In the laboratory, Pb2(UO2)(AsO4)2 (P-1, hallimondite, synthetic) shows a density of 6.39 g/cm³.